In the laboratory, Cu3AsS4 (I-42m, luzonite) shows a unit cell of a = 5.332 Å. According to lab measurements, Os (hexagonal) has a unit cell of a = 2.73 Å, c = 4.32 Å. According to lab measurements, Sr10(SO4)3(SiO4)3F2 (P63/m, apatite) has a unit cell of a = 9.796 Å, c = 7.343 Å. According to lab measurements, Fe2SiO4 (Fd-3m, γ (spinel), 300 K) has a unit cell of a = 8.23 Å. According to lab measurements, Cs4(UO2)(CO3)3 has a unit cell of a = 11.513 Å, b = 9.604 Å, c = 12.918 Å. In the laboratory, K3CrO4 (I-42m, powder, β) shows a unit cell of a = 5.91 Å, c = 8.11 Å. In the laboratory, Rb2AgInF6 (Fm-3m, cubic elpasolite) shows a unit cell of a = 8.897 Å. According to lab measurements, KMg2Al5Si4O18 (powder, cordierite, 298 K) has a unit cell of a = 9.811 Å, c = 9.47 Å. In the laboratory, Ca6MnBe4(SiO4)2(Si2O7)2(OH)2 (harstigite) shows a unit cell of a = 9.793 Å, b = 13.636 Å, c = 13.83 Å. According to lab measurements, Pb10(CO3)6(OH)6O (plumbonacrite, natural mineral, formula uncertain) has a unit cell of a = 9.072 Å. In the laboratory, K16Al29Si25P10O128(H2O)55 (zeolite P-W) shows a unit cell of a = 20.17 Å, c = 10.03 Å. According to lab measurements, (UO2)Si7O15 (uranosilite) has a unit cell of a = 11.6 Å, b = 14.68 Å, c = 12.83 Å.